Reported measurements

composition	unit cell (measured)
CdS (P63mc, wurtzite)	a = 4.141 Å, c = 6.72 Å
Mg0.82Fe1.18SiO4 (olivine)	a = 4.799 Å, b = 10.393 Å, c = 6.063 Å
ZnSnP2 (I-42d, chalcopyrite, 298 K)	a = 5.65 Å, c = 11.3 Å
ZnPt3O6 (powder, orthorhombic)	a = 9.953 Å, b = 7.131 Å, c = 6.287 Å
Na2CoP2O7 (triclinic)	a = 9.735 Å, b = 10.94 Å, c = 12.289 Å
Mn2SnS4 (orthorhombic)	a = 7.397 Å
Sm2O2S (P-3m1, La2O3 type)	a = 3.893 Å, c = 6.717 Å
CsVO3 (orthorhombic)	a = 5.403 Å